Experimental results

Q: What activation energy of diffusion has been measured for Cu (polycrystal, for Tm, 978 to 1223 K)?
A: 101 kJ/mol.

Q: What activation energy of diffusion has been measured for SiO2 (amorphous, vitreous silica, molecular diffusion, D = D0 T exp(-Q/RT), for He)?
A: 20 kJ/mol.

Task: give the experimental result for NaCl (for Na).
Answer: activation energy of diffusion 172 kJ/mol

Task: give the experimental result for Fe0.259Ni0.741 (for Fe, 1173 to 1473 K).
Answer: activation energy of diffusion 343 kJ/mol